{"formula": "Cu (dilute, for Ti)", "source": "experimental", "activation energy of diffusion [kJ/mol]": 196}
{"formula": "Y2O3 (for O, 1373 to 1773 K)", "source": "experimental", "activation energy of diffusion [kJ/mol]": 191}
{"formula": "La (polycrystal, β, for La, 933 to 1113 K)", "source": "experimental", "activation energy of diffusion [kJ/mol]": 188.8}
{"formula": "Zr0.9804Nb0.0196 (for Zr, 1173 to 1473 K)", "source": "experimental", "activation energy of diffusion [kJ/mol]": 130}
{"formula": "CeO1.80 (Fm-3m, fluorite, for O)", "source": "experimental", "activation energy of diffusion [kJ/mol]": 15}
{"formula": "V (for O, 447 K)", "source": "experimental", "activation energy of diffusion [kJ/mol]": 122.6}
{"formula": "Mo (low-energy term of two-exponential fit, for Mo, 1363 to 2723 K)", "source": "experimental", "activation energy of diffusion [kJ/mol]": 437.5}
{"formula": "Nb (Im-3m, bcc, for N)", "source": "experimental", "activation energy of diffusion [kJ/mol]": 145}
{"formula": "Pb (for Tl, 480 to 600 K)", "source": "experimental", "activation energy of diffusion [kJ/mol]": 104}
{"formula": "Fe (α, for N, 244 to 1146 K)", "source": "experimental", "activation energy of diffusion [kJ/mol]": 79.1}
{"formula": "Au (for Au)", "source": "experimental", "activation energy of diffusion [kJ/mol]": 172}
{"formula": "Zn (for Zn, in the basal plane, 513 to 691 K)", "source": "experimental", "activation energy of diffusion [kJ/mol]": 96.2}
{"formula": "Ni (Fm-3m, fcc, for C)", "source": "experimental", "activation energy of diffusion [kJ/mol]": 146}
{"formula": "Fe32.8Co67.2 (polycrystal, bcc, ferromagnetic, for Co, 903 to 1153 K)", "source": "experimental", "activation energy of diffusion [kJ/mol]": 190.9}
{"formula": "Ni0.89W0.11 (chemical interdiffusion, for W, 1273 to 1589 K)", "source": "experimental", "activation energy of diffusion [kJ/mol]": 306.7}
{"formula": "Fe (Fm-3m, austenite (fcc), for C)", "source": "experimental", "activation energy of diffusion [kJ/mol]": 142.3}
{"formula": "Mo0.2Ti0.8 (polycrystal, for U, 1173 to 1673 K)", "source": "experimental", "activation energy of diffusion [kJ/mol]": 270.5}
{"formula": "Hf (P63/mmc, α, hcp, self-diffusion, for Hf, along c)", "source": "experimental", "activation energy of diffusion [kJ/mol]": 370}
{"formula": "Na (for Na)", "source": "experimental", "activation energy of diffusion [kJ/mol]": 48.1}
{"formula": "Cu0.528Zn0.472 (polycrystal, β, disordered, for Ag, 743 to 973 K)", "source": "experimental", "activation energy of diffusion [kJ/mol]": 91.7}
{"formula": "Al (dilute, for Pb)", "source": "experimental", "activation energy of diffusion [kJ/mol]": 146}
{"formula": "Fe (α, for H, 298 to 353 K)", "source": "experimental", "activation energy of diffusion [kJ/mol]": 7.34}
{"formula": "Au (for Ni, 975 to 1261 K)", "source": "experimental", "activation energy of diffusion [kJ/mol]": 175.8}
{"formula": "Pu (polycrystal, ε, for Pu, 765 to 886 K)", "source": "experimental", "activation energy of diffusion [kJ/mol]": 66.9}